DyB2C2 (tetragonal) | experimental | Néel temperature 15 K
Na2MnFeF7 (P3121, trigonal weberite) | experimental | Néel temperature 94 K
Cr2O2.97B0.03 | experimental | Néel temperature 400 K
Tb0.8Y0.2Sb (approximate) | experimental | Néel temperature 9.9 K
CaFe3O5 (Cmcm) | experimental | Néel temperature 283 K
GdMo6Se8 (Chevrel phase) | experimental | Néel temperature 0.75 K
BiCoO3 (P4mm, C-type) | experimental | Néel temperature 470 K
FeOOH (lepidocrocite, approximate) | experimental | Néel temperature 77 K
FeS (stoichiometric) | experimental | Néel temperature 600 K
Gd2Fe3Si5 (Gd moments) | experimental | Néel temperature 8.6 K
HoZn2 | experimental | Néel temperature 12 K
HoCoO3 (perovskite type) | experimental | Néel temperature 2.4 K
La2CuO4 (powder, orthorhombic, onset, heat-treated 950 C, oxygen-deficient) | experimental | Néel temperature 220 K